CaSn(OH)6 (R-3, burtite) | measured | unit cell a = 11.49 Å, c = 14.08 Å